{"formula": "AlMnCu2 (Heusler alloy, highest value, varies with treatment)", "source": "experimental", "saturation magnetisation [T]": 0.7}
{"formula": "Fe (polycrystal, saturation induction, high purity, peak value)", "source": "experimental", "saturation magnetisation [T]": 2.1}
{"formula": "MnBi (P63/mmc, NiAs type, 300 K)", "source": "experimental", "saturation magnetisation [T]": 0.77}
{"formula": "Ba3Cu2Fe24O41 (Z-type hexagonal ferrite, 293 K)", "source": "experimental", "saturation magnetisation [T]": 0.31}
{"formula": "Lu3Fe5O12 (garnet, 295 K)", "source": "experimental", "saturation magnetisation [T]": 0.18}
{"formula": "CuFe2O4 (spinel, 0 K)", "source": "experimental", "saturation magnetisation [T]": 0.2}
{"formula": "Sm0.9Zr0.1(Fe0.8Co0.2)11.5Ti0.5 (I4/mmm, ThMn12 type)", "source": "experimental", "saturation magnetisation [T]": 1.6}
{"formula": "Sm0.6Gd0.4Co5 (298 K)", "source": "experimental", "saturation magnetisation [T]": 0.73}